Measured properties

[experimental] Gd1.8Pr1.2Ga0.6Fe4.4O12 (Ia-3d, garnet): unit cell = a = 12.527 Å
[experimental] ZnGeP2 (F-43m, zincblende, cation-disordered phase, 298 K): unit cell = a = 5.44 Å
[experimental] SiO2 (low tridymite): unit cell = a = 30.08 Å, c = 49.08 Å
[experimental] AgTl3Pb4As11Sb9S36 (écrinsite, triclinic): unit cell = a = 8.08 Å, b = 8.533 Å, c = 22.612 Å
[experimental] PbZnSiO4 (larsenite): unit cell = a = 8.244 Å, b = 18.963 Å, c = 5.06 Å
[experimental] Al4C3 (R-3m): unit cell = a = 3.33 Å, c = 24.89 Å
[experimental] Mg0.9753Sn0.0247 (P63/mmc, A3): unit cell = a = 3.208 Å, c = 5.217 Å
[experimental] UO2MoO4(H2O)4 (umohoite): unit cell = a = 6.32 Å, b = 7.5 Å, c = 57.8 Å
[experimental] Ti7O13 (triclinic, P-1 setting, 298 K): unit cell = a = 5.547 Å, b = 7.14 Å, c = 15.37 Å
[experimental] Zr92.5Sc14Y1O207.5 (t' (tetragonal), pseudo-cubic fluorite-type cell): unit cell = a = 5.088 Å, c = 5.126 Å
[experimental] Li2Te (cF12): unit cell = a = 6.51 Å
[experimental] BeCo (Pm-3m, B2): unit cell = a = 2.624 Å
[experimental] LaCoO3 (pseudo-cubic cell, unstrained): unit cell = a = 3.805 Å
[experimental] Cs3Tm2Cl9 (R-3c, powder, Cs3Tl2Cl9 type): unit cell = a = 12.993 Å, c = 18.28 Å
[experimental] Au2Bi (Fd-3m, C15 (MgCu2 type)): unit cell = a = 7.942 Å
[experimental] Tb (orthorhombic, low-temperature phase, stable below 220 K): unit cell = a = 3.59 Å, b = 6.26 Å, c = 5.715 Å
[experimental] MnSi: unit cell = a = 4.56 Å
[experimental] SnAs (Fm-3m, rock-salt): unit cell = a = 5.72 Å
[experimental] Ba(Ca0.33Ta0.67)O3 (hexagonal ordered perovskite, Ba(Sr0.33Ta0.67)O3 structure): unit cell = a = 5.895 Å, c = 7.284 Å
[experimental] Mo3Ir (Pm-3n, Cr3Si type (A15)): unit cell = a = 4.973 Å
[experimental] As0.98Sb0.02Cu0.17Hg0.74Tl0.01Zn0.14S2.01 (I-43m, galkhaite): unit cell = a = 10.422 Å
[experimental] CuMoO4 (powder, γ, metastable, recovered to ambient pressure after compression, 298 K): unit cell = a = 9.661 Å, b = 6.275 Å, c = 7.933 Å
[experimental] Cu (Fm-3m, fcc, recovered after high-pressure laser heating, 298 K): unit cell = a = 3.614 Å
[experimental] CoBr2(H2O)2: unit cell = a = 7.63 Å, b = 8.77 Å, c = 3.765 Å